Measured properties

[experimental] Ni0.3Zn0.45Fe2.25O4 (200 K): magnetic anisotropy constant = -0.016 MJ/m³
[experimental] NdFe11TiN (298 K): magnetic anisotropy constant = 6.7 MJ/m³
[experimental] LaCo5 (298 K): magnetic anisotropy constant = 6.3 MJ/m³
[experimental] NiFe2O4 (Fd-3m, spinel, 300 K): magnetic anisotropy constant = -0.0062 MJ/m³